Measured properties

## Cs (older Pb reference scale, 273 K)
Lab-measured results
Seebeck coefficient: -0.9 μV/K

## Pt (473 K)
Lab-measured results
Seebeck coefficient: -9.2 μV/K

## CoS2 (Pa-3, pyrite type)
Lab-measured results
Seebeck coefficient: -28 μV/K

## W (older Pb reference scale, 200 K)
Lab-measured results
Seebeck coefficient: -1.41 μV/K

## PbTe (1.8e+18 carriers per cm³, n-type, ZrCl4-doped ingot, 298 K)
Lab-measured results
Seebeck coefficient: -242 μV/K

## Ir (173 K)
Lab-measured results
Seebeck coefficient: 1.8 μV/K

## SrTiO3 (Pm-3m, 9e+19 carriers per cm³, cubic perovskite, undoped, carrier density approximate, 300 K)
Lab-measured results
Seebeck coefficient: -380 μV/K

## Sr0.92La0.08TiO3 (1e+21 carriers per cm³, perovskite, approximate value and composition, 300 K)
Lab-measured results
Seebeck coefficient: -150 μV/K

## Na1.5Co2O4 (ceramic, out-of-plane of partly textured ceramic, 95.5% dense, 298 K)
Lab-measured results
Seebeck coefficient: 77.2 μV/K

## Cd3(As0.8P0.2)2 (1.6e+18 carriers per cm³, n-type, zero magnetic field, 300 K)
Lab-measured results
Seebeck coefficient: -70.7 μV/K

## Zn (in the basal plane, 473 K)
Lab-measured results
Seebeck coefficient: 5 μV/K

## ZnC1.2Fe3 (antiperovskite, peak value, zero field, 125 K)
Lab-measured results
Seebeck coefficient: 35 μV/K

## VN0.87
Lab-measured results
Seebeck coefficient: -0.4 μV/K

## Ag0.01Sn0.99Se (polycrystal, 1.9e+19 carriers per cm³, p-type, perpendicular to pressing direction, 823 K)
Lab-measured results
Seebeck coefficient: 330.9 μV/K

## Pt (2000 K)
Lab-measured results
Seebeck coefficient: -31.32 μV/K

## LaGe
Lab-measured results
Seebeck coefficient: -3.9 μV/K

## W (older Pb reference scale, 300 K)
Lab-measured results
Seebeck coefficient: 1.07 μV/K

## Rb (300 K)
Lab-measured results
Seebeck coefficient: -10 μV/K

## Ni3Al (polycrystal, annealed, residual resistivity 1.54 uohm cm, 300 K)
Lab-measured results
Seebeck coefficient: 5 μV/K

## Al69.4Pd21.2Re9.4 (icosahedral quasicrystal, 298 K)
Lab-measured results
Seebeck coefficient: -7 μV/K

## ZrSi2
Lab-measured results
Seebeck coefficient: 14.7 μV/K

## Ta2Ge
Lab-measured results
Seebeck coefficient: -5.4 μV/K

## Pt (773 K)
Lab-measured results
Seebeck coefficient: -14 μV/K

## Bi2S2.85Cl0.15 (polycrystal, 1.8e+19 carriers per cm³, n-type, textured, perpendicular to pressing direction, 298 K)
Lab-measured results
Seebeck coefficient: -83.932 μV/K